{"formula": "Cr5B3 (incongruent)", "source": "experimental", "melting point [°C]": 1900}
{"formula": "K2NaCo(NO2)6(H2O)", "source": "experimental", "melting point [°C]": 135}
{"formula": "Yb2SnSe5 (tetragonal, congruent)", "source": "experimental", "melting point [°C]": 1240}
{"formula": "Tl2LiGdCl6 (10% Ce-doped)", "source": "experimental", "melting point [°C]": 540}
{"formula": "CaSe", "source": "experimental", "melting point [°C]": 1400}
{"formula": "CdSe (approximate)", "source": "experimental", "melting point [°C]": 1270}
{"formula": "Ta (bcc)", "source": "experimental", "melting point [°C]": 3015}
{"formula": "Na2S4 (melts with decomposition)", "source": "experimental", "melting point [°C]": 286}